Experimental results

- CuPb13Sb7S24 (meneghinite, in air, lower value of bireflectance): reflectance (lab-measured) 40 %
- Au (film, at 1000 nm, evaporated): reflectance (lab-measured) 98.2 %
- Cu3AsS4 (at 588 nm, luzonite, natural mineral, As partly replaced by Sb, along c): reflectance (lab-measured) 29.2 %
- NiTe2 (P-3m1, at 700 nm, melonite, R1 of bireflectance pair, polished section): reflectance (lab-measured) 66.6 %
- MnS (alabandite, visible light): reflectance (lab-measured) 23 %
- Cu5Se4 (at 400 nm, athabascaite, R1, minimum for polarised light): reflectance (lab-measured) 21.2 %
- CuBiS2 (at 590 nm, emplectite, lower value of bireflectant pair, read from dispersion curve): reflectance (lab-measured) 36 %
- Sb (at 589 nm): reflectance (lab-measured) 70 %
- Bi2Te3 (R-3m, at 640 nm, tellurobismuthite, R1 of bireflectance pair, polished section): reflectance (lab-measured) 62 %
- La (at 578 nm): reflectance (lab-measured) 64 %
- Sn (I41/amd, at 700 nm, tetragonal, R1, higher of two polarisations): reflectance (lab-measured) 85.4 %
- Cu2O (Pn-3m, cuprite, green light): reflectance (lab-measured) 30 %
- PbSe (at 589 nm, clausthalite, natural mineral, may contain some S): reflectance (lab-measured) 48.1 %
- AlAg2 (at 235 nm): reflectance (lab-measured) 25.9 %
- Sb (at 1600 nm): reflectance (lab-measured) 65 %
- Pb5Sb4S11 (at 420 nm, boulangerite, minimum): reflectance (lab-measured) 40 %
- Mg (at 9000 nm): reflectance (lab-measured) 93 %
- CuGaS2 (at 580 nm, gallite): reflectance (lab-measured) 21.4 %
- Ta (at 579 nm, computed from measured optical constants): reflectance (lab-measured) 44 %
- Ni2FeAs2 (at 640 nm, oregonite): reflectance (lab-measured) 54.2 %
- Zn (at 1060 nm, listed for 0.9-1.1 um band): reflectance (lab-measured) 49 %
- Pt (at 589 nm, bulk metal surface in vacuum): reflectance (lab-measured) 70 %
- CuInS2 (at 580 nm, roquesite, R2, polished section): reflectance (lab-measured) 22.4 %
- Cu (at 2000 nm): reflectance (lab-measured) 93.9 %